Values from experiment

According to lab measurements, K0.16Na0.84NbO3 (film) has a piezoelectric coefficient e31 of -2.4 C/m².

According to lab measurements, Pb(Zr0.52Ti0.48)O3 (ceramic, poled, 298 K) has a piezoelectric coefficient e31 of -3.1 C/m².

According to lab measurements, BiFeO3 (film, effective thin-film e31,f, (100) epitaxial film) has a piezoelectric coefficient e31 of -3.5 C/m².

In the laboratory, AlN (P63mc, film, wurtzite, effective thin-film coefficient e31,f, c-axis oriented on Pt/Si) shows a piezoelectric coefficient e31 of -1 C/m².

According to lab measurements, BaTiO3 (tetragonal) has a piezoelectric coefficient e31 of -2.7 C/m².

According to lab measurements, ZnO has a piezoelectric coefficient e31 of -0.57 C/m².

According to lab measurements, Pb(Zn0.3067Nb0.6133Ti0.08)O3 ([001]-poled, multidomain, macroscopic 4mm, 298 K) has a piezoelectric coefficient e31 of -5.1 C/m².

According to lab measurements, Li2B4O7 has a piezoelectric coefficient e31 of 0.29 C/m².

According to lab measurements, BaTiO3 (tetragonal, 296 K) has a piezoelectric coefficient e31 of -0.7 C/m².

According to lab measurements, ZnO (film, effective thin-film coefficient e31,f, not bulk e31) has a piezoelectric coefficient e31 of -0.7 C/m².